The bandgap is 3.6 eV for K₂La₂Ti₃O₁₀ and 0.9 eV for KSb.